Band-gap energy
- ZnTm2S4: 3.6 eV
- Ce3I(SiS4)2: 2.92 eV